Table 6. Band gap of some solids
Material	$E_g$ (eV)
diholmium trisulfide (Ho2S3)	2.58
Na2Ga2SnS6	2.29